Experimental results

[experimental] TiB2 (isotropic average): shear modulus = 263 GPa
[experimental] Ni (value used in dislocation work-hardening analysis): shear modulus = 82.96 GPa
[experimental] Pb (typical value, 293 K): shear modulus = 5.59 GPa
[experimental] CsCdBr3 (P63/mmc, G66, approximate): shear modulus = 7.7 GPa